Reported measurements

| composition | transition pressure [GPa], experimental |
|---|---|
| GaAs (F-43m, zincblende, to orthorhombic GaAs-II) | 17 |
| NaClO4 (between phases II and III, 373 K) | 3.2 |
| KNO3 (between modifications II and IV, 273 K) | 0.26 |
| Sr (between two undetermined high-pressure structures) | 36 |